Measured properties

composition & method & Vickers hardness [GPa] \\
\hline
B & experiment & 42 \\
LiF ((001) face, loads 50-600 N) & experiment & 0.8 \\
Be (P63/mmc, hcp) & experiment & 1.67 \\
MgO & experiment & 5.9 \\